Reported measurements

composition & method & magnetic order \\
\hline
Bi2CoMnO6 (double perovskite) & experiment & ferromagnetic \\
La0.75Ca0.25MnO3 & experiment & ferromagnetic \\
CuK2(SO4)2(H2O)6 & experiment & antiferromagnetic \\
CeB6 (cubic, complex order at low temperature) & experiment & antiferromagnetic \\
NdCoSi2 (Cmcm, CeNiSi2 type) & experiment & antiferromagnetic \\
YNi3 (R-3m, PuNi3 type) & experiment & ferromagnetic \\
Ca10(Pt3As8)(Fe2As2)5 & experiment & antiferromagnetic \\
Y3Fe4.5Co0.25Ge0.25O12 (film, garnet, 298 K) & experiment & ferrimagnetic \\